{"formula": "CsCdGdSe3 ((010) face)", "source": "measured", "band gap [eV]": 2.6}
{"formula": "ZnS (direct, same within 0.1 eV for many polytypes)", "source": "measured", "band gap [eV]": 3.7}
{"formula": "CsCdTmTe3 (orthorhombic)", "source": "measured", "band gap [eV]": 2.01}
{"formula": "GaAs (zero-temperature gap Eg0)", "source": "measured", "band gap [eV]": 1.52}
{"formula": "Cu2O (direct, parity forbidden, 4.2 K)", "source": "measured", "band gap [eV]": 2.18}
{"formula": "Bi1.8Ga1.2SbO7 (cubic)", "source": "measured", "band gap [eV]": 2.9}
{"formula": "Mg2Sn (Fm-3m, antifluorite, indirect, 298 K)", "source": "measured", "band gap [eV]": 0.18}
{"formula": "CdIn2S4 (photoelectric measurements)", "source": "measured", "band gap [eV]": 2.3}
{"formula": "GaSb (F-43m, zincblende, direct, 77 K)", "source": "measured", "band gap [eV]": 0.81}
{"formula": "Li2Ga2GeS6 (orthorhombic, approximate)", "source": "measured", "band gap [eV]": 3.36}
{"formula": "InSb (300 K)", "source": "measured", "band gap [eV]": 0.17}
{"formula": "Bi0.79Sb0.21 (thermal gap, from low-temperature resistance, resistance vs temperature)", "source": "measured", "band gap [eV]": 0.01}
{"formula": "PbBiO2Br (anti-ThCr2Si2 type)", "source": "measured", "band gap [eV]": 2.47}
{"formula": "AgInSe2 (approximate)", "source": "measured", "band gap [eV]": 1.23}
{"formula": "SnSe2 (P-3m1, trigonal, indirect)", "source": "measured", "band gap [eV]": 0.97}
{"formula": "CuIn5S4Se4 (film, spray-pyrolysed)", "source": "measured", "band gap [eV]": 1.3}
{"formula": "AlSb (F-43m, zincblende, indirect, 0 K)", "source": "measured", "band gap [eV]": 1.68}
{"formula": "AgBr", "source": "measured", "band gap [eV]": 2.68}
{"formula": "HgI2 (alpha, tetragonal)", "source": "measured", "band gap [eV]": 2.13}
{"formula": "CdSnP2 (I-42d, chalcopyrite)", "source": "measured", "band gap [eV]": 1.16}
{"formula": "Al2S3 (P63mc, wurtzite, 298 K)", "source": "measured", "band gap [eV]": 4.1}
{"formula": "TlSe (I4/mcm, tetragonal)", "source": "measured", "band gap [eV]": 0.75}
{"formula": "Si (amorphous, film, hydrogenated amorphous silicon (a-Si:H))", "source": "measured", "band gap [eV]": 1.7}
{"formula": "Fe2O3", "source": "measured", "band gap [eV]": 2.3}